Values from experiment

Researchers measured Ba3P4O13 (Eu-doped) and found that its density is 4.1 g/cm³.
Researchers measured HIO3 and found that its density is 4.6 g/cm³.
When CoSbS (P213, ullmannite type, high-pressure modification, 298 K) is measured, the density is 7.08 g/cm³.
Researchers measured Cd(CN)2 (P-43m, cubic) and found that its density is 2.23 g/cm³.
When Cu(UO2)2(PO4)2(H2O)12 (I4/mmm, torbernite, water content 8-12 H2O) is measured, the density is 3.22 g/cm³.
When Pb7Sb8S19 (heteromorphite, printed as specific gravity) is measured, the density is 5.73 g/cm³.
When LiF (Fm-3m, NaCl type, 293 K) is measured, the density is 2.635 g/cm³.
Researchers measured Ga2S3 and found that its density is 3.6 g/cm³.
When CdSeO4(H2O)2 (orthorhombic, 298 K) is measured, the density is 3.62 g/cm³.
Researchers measured Li2O (Fm-3m, fluorite) and found that its density is 2.01 g/cm³.
When LaFe0.95Zr0.05O3 (Pnma, powder, orthorhombic perovskite, X-ray density, 298 K) is measured, the density is 6.64 g/cm³.
Researchers measured CdNd2Se4 (I-43d, Th3P4 type) and found that its density is 6.77 g/cm³.
When ZnFe2O4 (Fd-3m, franklinite) is measured, the density is 5.34 g/cm³.
Researchers measured Ca3Al2(SiO4)3 (Ia-3d, grossular garnet) and found that its density is 3.61 g/cm³.
When CaAl2(Al2Si2O10)(OH)2 (margarite, specific gravity) is measured, the density is 3.1 g/cm³.
Researchers measured Be3N2 (Mn2O3 type) and found that its density is 2.709 g/cm³.
Researchers measured Pb (initial density of shock-wave samples) and found that its density is 11.34 g/cm³.
Researchers measured (NH4)2PbCl6 (cubic, 298 K) and found that its density is 2.925 g/cm³.
When Ni(ClO4)2(H2O)6 is measured, the density is 2.252 g/cm³.
Researchers measured NaNiFe2(AsO4)3 (P21/c) and found that its density is 3.4 g/cm³.
When Nd2S3 is measured, the density is 5.46 g/cm³.
Researchers measured HfNi2Sn (Fm-3m, powder, AlCu2Mn type) and found that its density is 11.35 g/cm³.
When NH4ClO4 (Pnma, orthorhombic, H0_2) is measured, the density is 1.95 g/cm³.
When AcH2 (Fm-3m, fluorite) is measured, the density is 8.35 g/cm³.
Researchers measured Pd (near STP) and found that its density is 12 g/cm³.
Researchers measured U (Im-3m, γ, bcc, phase stable at 775-1133 C) and found that its density is 18.06 g/cm³.
When Ag0.93Cu1.07S (form II (hexagonal), 373 K) is measured, the density is 6.316 g/cm³.
When Ca (initial density of shock-test sample) is measured, the density is 1.547 g/cm³.
When XeO3 (P212121, orthorhombic) is measured, the density is 4.55 g/cm³.
When MnS (Fm-3m, alabandite) is measured, the density is 4 g/cm³.
When Mo (Im-3m, bcc, 273 K) is measured, the density is 10.21 g/cm³.
When La6Ge3S14 (Dy6Ge2.5S14 type, X-ray density) is measured, the density is 4.6 g/cm³.